Values from experiment

By experiment, one obtains for Pd0.953Ru0.047 (annealed, 293 K) a density of 12 g/cm³.
By experiment, one obtains for FeMoO4 (C2/m, β (MnMoO4 type, monoclinic)) a density of 4.4 g/cm³.
By experiment, one obtains for Sc2PbS4 (orthorhombic) a density of 4.7 g/cm³.
By experiment, one obtains for NH4HCO3 (293 K) a density of 1.6 g/cm³.
Measurements on Sb2O3 (powder, relative density of pigment) yield a density of 5.7 g/cm³.
Measurements on Cu3TmS3 (P-3, trigonal) yield a density of 6.3 g/cm³.
By experiment, one obtains for CsAl(SO4)2(H2O)12 (cubic, 298 K) a density of 2 g/cm³.
Measurements on PtI4 (298 K) yield a density of 6.1 g/cm³.
By experiment, one obtains for Th(BH4)4 (P43212) a density of 2.5 g/cm³.
By experiment, one obtains for Mg3Al2Si3O12 (pyrope, specific gravity of natural mineral) a density of 3.6 g/cm³.
Measurements on AlSb (F-43m, zincblende, solid at melting point, 1353 K) yield a density of 4.2 g/cm³.
Measurements on Na2V6O16(H2O)3 (barnesite) yield a density of 3.1 g/cm³.
Measurements on In14Sn5S26 (monoclinic, high-temperature form, experimental density) yield a density of 5 g/cm³.
By experiment, one obtains for NiSO4(H2O)7 (orthorhombic) a density of 2 g/cm³.
By experiment, one obtains for VF3 (292 K) a density of 3.4 g/cm³.
By experiment, one obtains for CuFe2O4 (slow-cooled) a density of 5.3 g/cm³.